Reported measurements

| compound | density [g/cm³], experimental |
|---|---|
| K2LaCl5 (Y2HfS5 type) | 2.9 |
| KMgCl3(H2O)6 (Pnna, carnallite, measured specific gravity) | 1.6 |
| Fe3O4 (Fd-3m, polycrystal, magnetite, bulk density, synthetic) | 5.2 |
| WCl6 (hexagonal) | 3.5 |
| Ca3Fe2(OH)12 (cubic, hydrogarnet type, purity of preparation doubted, possible silica) | 2.8 |
| PbTaS3 (orthorhombic, X-ray density from lattice parameters) | 7.5 |
| Ni | 8.9 |
| Mg4Al3 | 2.1 |
| Sm (rhombohedral, 293 K) | 7.5 |
| HBO2 (III, orthorhombic) | 1.8 |
| Mg3Si4O10(OH)2 (talc, specific gravity) | 2.8 |
| Tm2(SO4)3(H2O)8 (X-ray density) | 3.2 |
| Fe3(SO4)4(H2O)14 (roemerite) | 2.2 |
| CaNa2(SO4)2 (glauberite) | 2.9 |
| TlAsS2 (lorandite) | 5.5 |
| Mn3Al2(SiO4)3 (spessartine garnet) | 4.2 |
| CuAlSiSe4 (tetragonal) | 4.2 |
| FeMo | 9 |
| CeP | 5.5 |
| Sr10(GeO4)3(SO4)3F2 (hexagonal) | 4.3 |
| Bi0.9Tb0.1FeO3 (ceramic, X-ray density, nominal composition, minor impurity phases present) | 8.3 |
| NaCaB5O6(OH)6(H2O)5 (P-1, ulexite, measured specific gravity) | 2 |
| Na2H2P2O7(H2O)6 | 1.9 |
| Ti0.9064Cr0.0936 (β (bcc)) | 4.7 |